CsSnIBr2
Band gap: 1.65 eV

sodium orthothiostannate
Band gap: 3.25 eV

Cs2MgSn3Se8
Band gap: 1.92 eV

NbNi2Sn
Band gap: 0 eV

K2Ag2SnSe4
Band gap: 1.8 eV

NaSn0.5Fe0.5S2
Band gap: 1.5 eV